Reported measurements

As measured, Gd(BrO3)3(H2O)9 (at 589 nm, least principal value) is found to have a refractive index of 1.551. NaAl3(PO4)2(OH)4 (at 589 nm, brazilianite, greatest principal value) was studied experimentally, and its refractive index equals 1.621. KNO3 (Pnma, at 589 nm, orthorhombic, greatest principal value, 298 K) was studied experimentally, and its refractive index equals 1.5064. BeAl2O4 (at 589 nm, chrysoberyl, natural alexandrite, Cr-bearing, least principal value) was studied experimentally, and its refractive index equals 1.746. NH4NO3 (Pmmn, at 502 nm, orthorhombic, stable -18 to 32 C, greatest principal value) was studied experimentally, and its refractive index equals 1.6494. As2Se3 (amorphous, approximate linear index) was studied experimentally, and its refractive index equals 2.7. Fe2O3 (at 589 nm) was studied experimentally, and its refractive index equals 3.04. As measured, CsCl (Fm-3m, B1, high-temperature phase, above 445 C) is found to have a refractive index of 1.534.